Measured properties

- InAs (co-doping, Zn/Se = 1:3, for Zn + Se, 973 K): solid solubility (measured) 2.8e+20 per cm³
- Si (intrinsic Si, for Co, 973 K): solid solubility (measured) 2e+11 per cm³